Experimental results

- K3Na(SO4)2 (P-3m1, glaserite): unit cell (measured) a = 5.68 Å, c = 7.31 Å
- NaYbO2 (R-3m, α-NaFeO2 type): unit cell (measured) a = 3.35 Å, c = 16.53 Å
- Mg4(OH)2(CO3)3(H2O)3 (hydromagnesite, orthorhombic interpretation of monoclinic crystal): unit cell (measured) a = 9.34 Å, b = 9 Å, c = 8.44 Å
- AlNi (near-equiatomic, about 50.4 at.% Al, 298 K): unit cell (measured) a = 2.89 Å
- MnNiSi0.4Ge0.6: unit cell (measured) a = 6 Å, b = 3.69 Å, c = 7 Å
- K3Ga3Ge7S20 (monoclinic, 153 K): unit cell (measured) a = 6.77 Å, b = 37.53 Å, c = 6.68 Å
- Ge0.375Pt0.625O2 (powder, orthorhombic CaCl2 type): unit cell (measured) a = 4.44 Å, b = 4.51 Å, c = 3.03 Å
- Ge (tetragonal high density form, high-density form obtained above 120 kbar): unit cell (measured) a = 5.93 Å, c = 6.98 Å
- Pb3CoNb2O9 (perovskite, 298 K): unit cell (measured) a = 4.04 Å
- AlLi3N2 (E9_d): unit cell (measured) a = 9.46 Å
- Lu2SiO5 (Ce-doped, 298 K): unit cell (measured) a = 14.24 Å, b = 6.63 Å, c = 10.23 Å
- GaN: unit cell (measured) c = 5.2 Å
- Nb0.77Sn0.23 (Pm-3n, A15, 10 K): unit cell (measured) a = 5.28 Å
- Sn (gray, 293 K): unit cell (measured) a = 6.49 Å
- Tl5.8As15.4S26 (imhofite): unit cell (measured) a = 8.76 Å, b = 24.43 Å, c = 5.74 Å
- CoSi2 (Fm-3m, fluorite type): unit cell (measured) a = 5.38 Å
- Ti2.67S4 (P63mc, 4H): unit cell (measured) a = 3.44 Å
- Li9Al4: unit cell (measured) a = 19.16 Å, b = 4.5 Å, c = 5.43 Å
- NbC0.77 (Fm-3m, NaCl type): unit cell (measured) a = 4.43 Å
- Ho2Ru3Ge5 (U2Co3Si5 type): unit cell (measured) a = 9.77 Å, b = 12.41 Å, c = 5.71 Å
- MgNiZn (Cu2Mg type): unit cell (measured) a = 6.96 Å
- ThNi2 (P6/mmm, AlB2 type): unit cell (measured) a = 3.96 Å, c = 3.84 Å
- HoNiO3 (orthorhombic, Pbnm setting): unit cell (measured) a = 5.18 Å, b = 5.51 Å, c = 7.42 Å
- Mo2B (tetragonal): unit cell (measured) c = 4.74 Å
- SiO2 (P3221, powder, quartz, natural mineral in iron ore): unit cell (measured) a = 4.91 Å, c = 5.41 Å
- Mn2SiSe4 (orthorhombic): unit cell (measured) a = 13.3 Å
- Lu2Co17 (P63/mmc, Th2Ni17 type): unit cell (measured) a = 8.25 Å, c = 8.09 Å
- Tl2Ba2CaCu2O8 (Tl-2212): unit cell (measured) a = 3.87 Å, c = 29.3 Å
- EuTiO3 (Pm-3m, cubic perovskite): unit cell (measured) a = 3.9 Å
- LiCl (Fm-3m, rock-salt, salt in PDMS foam, dry N2, after 30 min hold, 353 K): unit cell (measured) a = 5.16 Å
- Fe (Im-3m, β (paramagnetic bcc), high-temperature phase): unit cell (measured) a = 2.9 Å
- CdGeP2 (tetragonal): unit cell (measured) a = 5.74 Å, c = 10.77 Å